Laboratory data

CeS2 (298 K) was studied experimentally, and its formation enthalpy equals -153.9 kcal/mol.
Ce2S3 (298 K) was studied experimentally, and its formation enthalpy equals -300.5 kcal/mol.
CaFe2O4 (298 K) was studied experimentally, and its formation enthalpy equals -363.37 kcal/mol.
ErI3 (298 K) was studied experimentally, and its formation enthalpy equals -140 kcal/mol.
As measured, NaN3 (298 K) is found to have a formation enthalpy of 5.19 kcal/mol.
As measured, PbCl2 (291 K) is found to have a formation enthalpy of -85.71 kcal/mol.
Si2Te3 was studied experimentally, and its formation enthalpy equals -18.3 kcal/mol.
Ca3N2 (298 K) was studied experimentally, and its formation enthalpy equals -105 kcal/mol.
As measured, Fe4N (α, 298 K) is found to have a formation enthalpy of -2.65 kcal/mol.
As measured, YbSn3 (Pm-3m, AuCu3 type, 298 K) is found to have a formation enthalpy of -45.86 kcal/mol.
As measured, SrH2 (298 K) is found to have a formation enthalpy of -43 kcal/mol.
PbSO4(PbO)2 (298 K) was studied experimentally, and its formation enthalpy equals -344 kcal/mol.
MnI2 (298 K) was studied experimentally, and its formation enthalpy equals -72 kcal/mol.
USi2 (298 K) was studied experimentally, and its formation enthalpy equals -31 kcal/mol.
As measured, BaC2 (298 K) is found to have a formation enthalpy of -18 kcal/mol.
TaC (298 K) was studied experimentally, and its formation enthalpy equals -35 kcal/mol.